Pb3(PS4)Br3 (monoclinic) by measurement -> monoclinic angle β 111.02 °
CaMnAl4(SiO3OH)(PO4)3(OH)4 (attakolite) by measurement -> monoclinic angle β 113.8 °
As2Se3 (monoclinic) by measurement -> monoclinic angle β 90.5 °
TlHgAs3S6 (simonite) by measurement -> monoclinic angle β 90.15 °
Li2MoTeO6 by measurement -> monoclinic angle β 94.742 °
Cu9Si10O29(H2O)11 (apachite) by measurement -> monoclinic angle β 90.42 °
As2O3 (claudetite) by measurement -> monoclinic angle β 93.9 °
NH4NdP4O12 by measurement -> monoclinic angle β 110.34 °
Na2CdGe2Se6 (monoclinic) by measurement -> monoclinic angle β 98.829 °
Zn3V2TeO10 (monoclinic) by measurement -> monoclinic angle β 98.653 °
Cu3In2(PO4)4 (monoclinic) by measurement -> monoclinic angle β 108.39 °
Ni50.6Mn28.8Ga20.6 (polycrystal, 7M martensite, as-spun fibre, 263 K) by measurement -> monoclinic angle β 93.4 °